Laboratory data

Ag0.974Tl0.026 (polycrystal, for Ag, 913 to 1073 K) | measured | diffusion prefactor D0 0.35 cm²/s
Fe (Im-3m, ferrite (bcc), for C, 203 to 673 K) | measured | diffusion prefactor D0 0.02 cm²/s
Ta (combined data, 0-1.13 at.% O, for O, 298 to 1673 K) | measured | diffusion prefactor D0 0.011 cm²/s
InAs (F-43m, zinc blende, for Se, 873 to 1173 K) | measured | diffusion prefactor D0 12 cm²/s
Ti (alpha, for O, 923 to 1148 K) | measured | diffusion prefactor D0 0.41 cm²/s
Pb (chemical diffusion, 0-2 at% Sn, for Sn, 518 to 573 K) | measured | diffusion prefactor D0 4 cm²/s
PbI2 (for Pb, 388 to 598 K) | measured | diffusion prefactor D0 5 cm²/s
Tl2Se (polycrystal, in vacuum, for Tl, 423 to 573 K) | measured | diffusion prefactor D0 0.0012 cm²/s
NaCl (Fm-3m, NaCl type, for Cl, 773 to 1023 K) | measured | diffusion prefactor D0 61 cm²/s
Ti (polycrystal, β, second of two Arrhenius terms, for Cr, 1223 to 1873 K) | measured | diffusion prefactor D0 4.9 cm²/s
Si (for Al) | measured | diffusion prefactor D0 1.8 cm²/s
Fe (α, for H) | measured | diffusion prefactor D0 0.0008 cm²/s
Ag0.7Zn0.3 (65Zn tracer, for Zn, 773 to 973 K) | measured | diffusion prefactor D0 0.46 cm²/s
Pb0.8973Tl0.1027 (polycrystal, for Pb, 479 to 596 K) | measured | diffusion prefactor D0 0.88 cm²/s
Fe (bcc, for H, 240 to 970 K) | measured | diffusion prefactor D0 0.00034 cm²/s
Ni (chemical diffusion, 0-1.5 at.% W, for W, 1423 to 1563 K) | measured | diffusion prefactor D0 11 cm²/s
Fe0.1Ni0.9 (γ, chemical interdiffusion, for Ni, 1273 to 1563 K) | measured | diffusion prefactor D0 50 cm²/s
InP (F-43m, zincblende, for Ag) | measured | diffusion prefactor D0 0.00036 cm²/s
Ti (bcc, for Ti) | measured | diffusion prefactor D0 1 cm²/s
ZnFe2O4 (for Zn) | measured | diffusion prefactor D0 880 cm²/s
InP (for P, 1123 to 1273 K) | measured | diffusion prefactor D0 7e+10 cm²/s
Fe0.3Ni0.7 (γ, 0-0.1 wt% C, for C, 1123 to 1373 K) | measured | diffusion prefactor D0 0.37 cm²/s
W0.61Mo0.39 (for W, 2373 to 2873 K) | measured | diffusion prefactor D0 26 cm²/s
MnO (oxygen pressure 1e-12 atm, for Mn, 1173 to 1423 K) | measured | diffusion prefactor D0 7.4e-07 cm²/s
Nd2O3 (for O, 973 to 1273 K) | measured | diffusion prefactor D0 0.00013 cm²/s
Y (P63/mmc, α, hcp (A3), for Y, along c, 1173 to 1573 K) | measured | diffusion prefactor D0 0.82 cm²/s
Si (neutral vacancy component, for Sb) | measured | diffusion prefactor D0 0.21 cm²/s
PbS (stoichiometric, for Pb, 773 to 1073 K) | measured | diffusion prefactor D0 5.5e-07 cm²/s
Ag0.97Ge0.03 (polycrystal, for Ag, 973 to 1123 K) | measured | diffusion prefactor D0 1.6 cm²/s
Pb0.654Tl0.346 (polycrystal, for Tl, 479 to 596 K) | measured | diffusion prefactor D0 0.19 cm²/s
Al (for Zr, 804 to 918 K) | measured | diffusion prefactor D0 730 cm²/s
Ge (intrinsic, tracer self-diffusion, for Ge, 822 to 1164 K) | measured | diffusion prefactor D0 25 cm²/s